Measured properties

Pu2O3 (hexagonal, theoretical (fully dense)) | measured | density 11.2 g/cm³
CuSO4(H2O)3 (Cc, bonattite, calculated from unit cell) | measured | density 2.68 g/cm³